TiO2 (theoretical density) | lab-measured | density 4.25 g/cm³
Y2O3 (cubic, Mn2O3 type) | lab-measured | density 5.01 g/cm³
Na7Ca(Al6Si6O24)(S5)Cl (bystrite) | lab-measured | density 2.42 g/cm³
SrF2(HF)2.5 | lab-measured | density 3.068 g/cm³
Se (hexagonal A8) | lab-measured | density 4.79 g/cm³
NaBe(OH)Si3O7 (eudidymite, given as specific gravity) | lab-measured | density 2.55 g/cm³
CaCu(AsO4)(OH) (conichalcite, natural crystal, minor V for As) | lab-measured | density 4.33 g/cm³
MgHPO4(H2O)3 (newberyite) | lab-measured | density 2.1 g/cm³
Al23O27N5 (ceramic, spinel) | lab-measured | density 3.68 g/cm³
ZnO (Ga-doped) | lab-measured | density 5.61 g/cm³
C (diamond, 293 K) | lab-measured | density 3.516 g/cm³
Ti5Si3 (hexagonal, theoretical density) | lab-measured | density 4.32 g/cm³
CuI (cubic crystals) | lab-measured | density 5.67 g/cm³
InNdS3 (Pbam, orthorhombic) | lab-measured | density 4.97 g/cm³
Tm (hexagonal close packed, 293 K) | lab-measured | density 9.346 g/cm³
Ca3Si(OH)6(CO3)(SO4)(H2O)12 (P63, thaumasite) | lab-measured | density 1.91 g/cm³
CoSe2 (Pa-3, trogtalite, calculated from X-ray cell) | lab-measured | density 7.12 g/cm³
BaHgSnS4 (β, orthorhombic, calculated from X-ray cell) | lab-measured | density 5.01 g/cm³
Na3Li3Al2F12 (cryolithionite, 298 K) | lab-measured | density 2.77 g/cm³
Ni0.914Sn0.086 (furnace-cooled from 1273 K, 293 K) | lab-measured | density 8.87 g/cm³
Cu0.875InSnS4 (cubic) | lab-measured | density 4.8 g/cm³
U3Si2 (theoretical density, 298 K) | lab-measured | density 12.2 g/cm³
MgSiO3 (orthopyroxene) | lab-measured | density 3.21 g/cm³
Cd (initial density of shock-test samples) | lab-measured | density 8.64 g/cm³